ZrNi2Ga (Fm-3m, Heusler, assuming mu* = 0.13, McMillan) | measured | electron–phonon coupling constant 0.551
Ru (P63/mmc, hcp) | measured | electron–phonon coupling constant 0.47
TaC (Fm-3m, NaCl type, derived from measured Tc and Debye temperature, McMillan) | measured | electron–phonon coupling constant 0.7
Nb (from proximity junction analysis, tunnelling) | measured | electron–phonon coupling constant 1.04
V3Sn (Pm-3n, A15, McMillan) | measured | electron–phonon coupling constant 0.52
Pb (recommended thermodynamic lambda) | measured | electron–phonon coupling constant 1.55
Mg0.70Zn0.30 (amorphous) | measured | electron–phonon coupling constant 0.297
Ba0.625K0.375BiO3 (tunnelling) | measured | electron–phonon coupling constant 1
Nb3Sn (Pm-3n, A15, McMillan) | measured | electron–phonon coupling constant 1.44
C8K (mu* = 0.1 assumed, McMillan) | measured | electron–phonon coupling constant 0.3
NbC0.83 (Fm-3m, B1, disordered, McMillan) | measured | electron–phonon coupling constant 0.48
Tl (from Tc and Debye temperature, mu* = 0.1, McMillan) | measured | electron–phonon coupling constant 0.71
NbC0.97 (Fm-3m, B1, disordered; derived from Tc, McMillan) | measured | electron–phonon coupling constant 0.67
W (from Tc and Debye temperature, mu* = 0.13, McMillan) | measured | electron–phonon coupling constant 0.28
SN (McMillan) | measured | electron–phonon coupling constant 0.31